Measured properties

Experiments find that TlCl (Pm-3m, CsCl type) has a zone-centre LO phonon of 21.7 meV. Experiments find that PbS (rock salt, 4 K) has a zone-centre LO phonon of 25.4 meV. Experiments find that ZnTe (zincblende, 4 K) has a zone-centre LO phonon of 25.5 meV. Experiments find that GaAs (300 K) has a zone-centre LO phonon of 35.5 meV. Experiments find that GaSb has a zone-centre LO phonon of 29.2 meV. Experiments find that GaAs (degenerately doped, n- and p-type) has a zone-centre LO phonon of 36.3 meV. Experiments find that ZnO (tunnel barrier in Zn/ZnO/Pb junction) has a zone-centre LO phonon of 72 meV. Experiments find that Ge has a zone-centre LO phonon of 37.3 meV. Experiments find that Ga0.5In0.5As (film, GaAs-like mode, 300 K) has a zone-centre LO phonon of 33.8 meV. Experiment gives CuI a zone-centre LO phonon of 18.6 meV. Experiment gives HgTe (F-43m, zincblende, 4 K) a zone-centre LO phonon of 17.1 meV. Experiments find that ZnO (from replicas of Cu green band) has a zone-centre LO phonon of 72 meV. Experiment gives GaSb (polycrystal, 300 K) a zone-centre LO phonon of 29.4 meV. Experiment gives InP a zone-centre LO phonon of 43.8 meV. Experiments find that GaN (film, from phonon replica spacing, 4.2 K) has a zone-centre LO phonon of 92 meV. Experiments find that ZnO (Li-diffused, 4.2 K) has a zone-centre LO phonon of 72 meV. Experiments find that GaAs has a zone-centre LO phonon of 35.8 meV. Experiments find that GaN has a zone-centre LO phonon of 90 meV. Experiments find that GaSb (F-43m, zincblende) has a zone-centre LO phonon of 28.7 meV. Experiments find that ZnSe has a zone-centre LO phonon of 31.7 meV. Experiments find that GaN (P63mc, wurtzite, 300 K) has a zone-centre LO phonon of 91.2 meV. Experiment gives GaP (k = 0, neutral-donor-doped (n-type)) a zone-centre LO phonon of 50.2 meV. Experiments find that Ga0.6In0.4As (film, InAs-like mode, 300 K) has a zone-centre LO phonon of 29 meV. Experiments find that GaN (P63mc, wurtzite, 298 K) has a zone-centre LO phonon of 91 meV.